Experimental results

Measurements on Mn4B (Fddd, δ, directly measured, not X-ray) yield a density of 6.6 g/cm³.

By experiment, one obtains for (BiO)2MoO4 (koechlinite) a density of 8.26 g/cm³.

By experiment, one obtains for Th (140 K) a density of 11.758 g/cm³.

Measurements on PbTe (altaite) yield a density of 8.14 g/cm³.

By experiment, one obtains for Pu (Fddd, γ, X-ray density, 483 K) a density of 17.19 g/cm³.

Measurements on Mg6Al2(CO3)(OH)16(H2O)4 (hydrotalcite, from X-ray cell) yield a density of 1.929 g/cm³.

By experiment, one obtains for Al2Si2O5(OH)4 (kaolin) a density of 2.5 g/cm³.

Measurements on NH4NO3 (orthorhombic) yield a density of 1.73 g/cm³.

Measurements on LiH (Fm-3m, NaCl type) yield a density of 0.778 g/cm³.

By experiment, one obtains for CaSrV2O6(OH)2(H2O)3 (delrioite, printed as specific gravity) a density of 3.16 g/cm³.

By experiment, one obtains for Cd(N3)2 (Pbca, orthorhombic) a density of 3.24 g/cm³.

Measurements on SiO2 (α-quartz, theoretical density, 298 K) yield a density of 2.6483 g/cm³.

By experiment, one obtains for CoPtBr6(H2O)12 (trigonal) a density of 2.762 g/cm³.

By experiment, one obtains for Cu (annealed, 286 K) a density of 8.936 g/cm³.

By experiment, one obtains for SbF3 (Ama2) a density of 4.38 g/cm³.

Measurements on V3B4 (Immm, D7b, Mn3B4 type, X-ray density) yield a density of 5.44 g/cm³.

Measurements on Cu (whisker) yield a density of 8.91 g/cm³.

Measurements on Cu (native copper, specific gravity of mineral) yield a density of 8.9 g/cm³.

Measurements on TeO2 (amorphous, film, sputtered in 20:80 O2:Ar, annealed at 100 C) yield a density of 5.58 g/cm³.

Measurements on CaO (lime, cubic) yield a density of 3.32 g/cm³.

Measurements on Cu5ErS4 (hexagonal Cu5RTe4 type) yield a density of 5.62 g/cm³.

Measurements on CoF2(H2O)4 yield a density of 2.19 g/cm³.

Measurements on B (given as specific gravity, 293 K) yield a density of 2.34 g/cm³.

By experiment, one obtains for Ag2Ba6ZnSn4S16 (cubic, calculated from X-ray cell) a density of 4.391 g/cm³.